It takes 3.6 eV to lift an electron across the energy gap of magnesium dititanate.

The conduction band of strontium indium oxide lies approximately 3.6 eV above its valence band.